Values from experiment

ZnS (at 10000 nm, CVD material, 298 K) was studied experimentally, and its refractive index equals 2.2.

As measured, Na4B10O17(H2O)4 (at 589 nm, biringuccite, greatest principal value) is found to have a refractive index of 1.557.

BaTiO3 (at 630 nm) was studied experimentally, and its refractive index equals 2.4.

As measured, MgO (polycrystal, pressed powder, infrared, 0.5-8.0 um window range) is found to have a refractive index of 1.7.

S (at 589 nm, orthorhombic sulfur, least principal value) was studied experimentally, and its refractive index equals 1.958.

As measured, Ge (300 K) is found to have a refractive index of 3.97.

SiO2 (at 589 nm, low quartz (α-quartz), along c) was studied experimentally, and its refractive index equals 1.5533.

GaSb (amorphous, film, zero-frequency limit, electronic part only, 298 K) was studied experimentally, and its refractive index equals 4.3.

Mg3F2SiO4 (at 589 nm, least principal value) was studied experimentally, and its refractive index equals 1.548.

As measured, BaCl2(H2O)2 (at 589 nm, monoclinic, greatest principal value) is found to have a refractive index of 1.66.

As measured, NaH2PO4 (at 589 nm, least principal value) is found to have a refractive index of 1.481.

As measured, C (Fd-3m, at 10600 nm, diamond, 298 K) is found to have a refractive index of 2.4.

CdS (at 589 nm, greenockite, least principal value) was studied experimentally, and its refractive index equals 2.506.

As measured, KH2PO4 (at 404.7 nm, tetragonal, in the basal plane, 298 K) is found to have a refractive index of 1.5235.

As measured, KTa0.65Nb0.35O3 (at 633 nm, 4mm, along c) is found to have a refractive index of 2.27.

NaPu(SO4)2(H2O) (at 589 nm, middle principal value) was studied experimentally, and its refractive index equals 1.604.